compound & method & refractive index \\
\hline
Be(OH)2 (at 589 nm, behoite (β, orthorhombic), greatest principal value) & experiment & 1.548 \\
Si (infrared, rounded value) & experiment & 3.5 \\
Al (film, at 7000 nm, unannealed film, 89% dense, 78 K) & experiment & 9.1 \\
Al2SiO5 (at 589 nm, kyanite, least principal value) & experiment & 1.712 \\
TlFe(SO4)2(H2O)12 (at 486.1 nm, alum) & experiment & 1.5328 \\
S (at 589 nm, optically biaxial crystal, greatest principal value, 293 K) & experiment & 2.2452 \\
BaTiO3 (at 633 nm, interpolated in wavelength from measured data, in the basal plane, 298 K) & experiment & 2.404 \\
Ta (at 443 nm) & experiment & 2.85 \\